Some typical values of the band gap are 5.8 eV for Zn₄B₆O₁₃ and 2.96 eV for Li₂Co(WO₄)₂.